Values from experiment

## Nb2Be17 (hexagonal, 1033 K)
Experimental results
thermal conductivity: 32 W/(m K)

## Ca5(PO4)3Cl (polycrystal, chlorapatite, 298 K)
Experimental results
thermal conductivity: 1.4 W/(m K)

## TiC (773 K)
Experimental results
thermal conductivity: 37 W/(m K)

## Al2O3 (ceramic, 99.7 wt% commercial sintered alumina, specific density above 3.7, 373 K)
Experimental results
thermal conductivity: 25 W/(m K)